Measured properties

Cr2O3 (O 1s, for O) was studied experimentally, and its core-level binding energy equals 531 eV.

MnO2 (1s, C 1s at 284.8 eV, for O) was studied experimentally, and its core-level binding energy equals 529.8 eV.

TiO2 (1s, C 1s = 284.6 eV reference, for O) was studied experimentally, and its core-level binding energy equals 529.7 eV.

NaNbO3 (film, O 1s, lattice oxygen, (111)-oriented film, for O) was studied experimentally, and its core-level binding energy equals 529.7 eV.

LiI (1s, for Li) was studied experimentally, and its core-level binding energy equals 55.8 eV.

Ni(OH)2 (2p3/2, for Ni) was studied experimentally, and its core-level binding energy equals 856.2 eV.

Sc (3p, relative to Fermi level, for Sc) was studied experimentally, and its core-level binding energy equals 28.3 eV.

LaAsO4 (3d5/2, for La) was studied experimentally, and its core-level binding energy equals 838.1 eV.

As measured, TiO2 (P42/mnm, rutile, 2p1/2, Ti4+, for Ti) is found to have a core-level binding energy of 464 eV.

As measured, UO2 (uraninite, 4f7/2, fitted component in mixed UO2 and uranium fluoride sample, for U) is found to have a core-level binding energy of 381.1 eV.

As measured, Yb (4d3/2, for Yb) is found to have a core-level binding energy of 191.2 eV.

As measured, LiFe(WO4)2 (powder, 2p3/2, for Fe) is found to have a core-level binding energy of 711.94 eV.

Cu0.6Pd0.4 (3p1/2, for Pd) was studied experimentally, and its core-level binding energy equals 559.8 eV.

As measured, CsI (5p3/2, for Cs) is found to have a core-level binding energy of 10.4 eV.

AlP (2p, for Al) was studied experimentally, and its core-level binding energy equals 75.2 eV.

As measured, TiO2 (1s, for O) is found to have a core-level binding energy of 530.5 eV.

As measured, Mg (2p, relative to Fermi level, for Mg) is found to have a core-level binding energy of 49.9 eV.

LaH2.89 (5p3/2, for La) was studied experimentally, and its core-level binding energy equals 18.5 eV.

As measured, Ta2O5 (film, 1s, FCAD film, C 1s at 285 eV, for O) is found to have a core-level binding energy of 530.6 eV.

Sb2O3 (4s, for Sb) was studied experimentally, and its core-level binding energy equals 154 eV.

As measured, Sr (M4, for Sr) is found to have a core-level binding energy of 135 eV.

As measured, Eu (4d, unresolved, for Eu) is found to have a core-level binding energy of 134 eV.

As measured, Al2O3 (2p, for Al) is found to have a core-level binding energy of 74.4 eV.

As measured, SiO2 (amorphous, film, 2p, oxide on Si, relative to Au 4f7/2 at 83.8 eV, for Si) is found to have a core-level binding energy of 103.8 eV.